Reported measurements

Hg0.8Tl0.2Ba2CaCu2O6 (ceramic, zero resistance, as-synthesized) | measured | superconducting temperature 111 K
TiN (Fm-3m, NaCl type) | measured | superconducting temperature 6.5 K
LaRu2P2 (onset) | measured | superconducting temperature 4.4 K
Tl2Ba2CaCu2O8 (2212, as synthesized under oxygen pressure, approximate) | measured | superconducting temperature 97 K
YBa2Cu3O7 (orthorhombic oxygen-deficient perovskite, zero resistance) | measured | superconducting temperature 91 K
Y0.2Nd0.2Sm0.2Eu0.2Yb0.2Ba2Cu3O6.85 (ceramic, orthorhombic, onset of transition) | measured | superconducting temperature 91 K
LuBaSrCu3O7 (film, zero-resistance Tc, c-axis oriented film on (100) SrTiO3) | measured | superconducting temperature 54 K
PdAuScAl (F-43m, polycrystal, LiMgPdSn type, zero field, approximate) | measured | superconducting temperature 3 K
Bi2Sr2Ca2Cu3O10 (film, 2223, zero resistance, post-annealed at 810 C for 1 h) | measured | superconducting temperature 82 K
YBa2Cu3O7 (film, oxygen 7-δ, near optimal doping, on CeO2/YSZ) | measured | superconducting temperature 88 K
Nb0.6Ir0.4 | measured | superconducting temperature 2.2 K
Pt3Th7 (D10_2) | measured | superconducting temperature 0.98 K
Bi2Sr2Ca2Cu3O10 (Bi2223, underdoped, onset, oxygen content 10+delta) | measured | superconducting temperature 100 K
SrTiO3 (superconducting sample) | measured | superconducting temperature 0.33 K
C1.30Y (I-43d, D5c) | measured | superconducting temperature 8.2 K
Nb0.2Ta0.2Ti0.2Zr0.2Fe0.2 (bcc) | measured | superconducting temperature 6.9 K
Er0.9Pr0.1Ba2Cu3O6.9 (ceramic, 123, zero resistance) | measured | superconducting temperature 85 K
YBa2Cu3O7 (Y-123, highest reported, oxygen content 7-δ) | measured | superconducting temperature 92 K
C8RbHg (stage 2 graphite intercalation compound) | measured | superconducting temperature 1.4 K
ErRh4B4 (approximate, reentrant superconductor) | measured | superconducting temperature 8.7 K
Bi1.6Pb0.4Sr1.6Ba0.4Ca2Cu3O10 (ceramic, Bi-2223, nominal composition, oxygen content not determined) | measured | superconducting temperature 110 K
C4KHg (first-stage graphite intercalation compound, predominantly (2x2)R0 in-plane order) | measured | superconducting temperature 1.6 K
LaOs2 (Fd-3m, C15) | measured | superconducting temperature 8.9 K
Y0.5Sm0.5SrBaCu3O6.94 (polycrystal, orthorhombic perovskite, argon-heated then oxygen-annealed) | measured | superconducting temperature 82 K